Values from experiment

| formula | static permittivity, experimental |
|---|---|
| ZnO (298 K) | 8.6 |
| CdS (300 K) | 8.7 |
| Ba2NaNb5O15 (orthorhombic, clamped, along c) | 32 |
| Pb0.5Ca0.5(Fe0.5Nb0.5)0.95Sn0.05O3 (ceramic, microwave frequency) | 102 |
| LiTaO3 (in the basal plane) | 52 |
| NiWO4 (component 11, 5-500 kHz, along a, 298 K) | 17.4 |
| MgWO4 (at 5 to 500 kHz, along b, 298 K) | 18 |
| PbTiO3 (film, sputtered on Pt at 630 C, 298 K) | 110 |
| Na0.5K0.5NbO3 (ceramic, poled ceramic, constant stress, along poling direction) | 400 |
| BaTiO3 (film, thin film on Pt/Ti/SiO2/Si, 298 K) | 291 |
| ZnSe (300 K) | 9.25 |
| Sm0.6Y0.4TiNbO6 (ceramic, at microwave frequency) | 21 |